Reported measurements

compound & method & reflectance [%] \\
\hline
Ag2FeSnS4 (I-42m, at 640 nm, hocartite, R1 polarisation; natural, some Zn on Fe site) & experiment & 25 \\
Cu2Se (at 700 nm, berzelianite, cubic, natural mineral) & experiment & 16 \\
Ir (film, at 220 nm, opaque film evaporated on glass at 573 K, 298 K) & experiment & 58 \\
MnFe2O4 (Fd-3m, at 546 nm, jacobsite, natural mineral, in air) & experiment & 21 \\